| compound | melting point [°C], experimental |
|---|---|
| In2O3 (cubic) | 1913 |